Measured properties

[lab-measured] LiF (at 1060 nm, optical breakdown, 30 ps Nd:YAG laser pulses): breakdown field = 12 MV/cm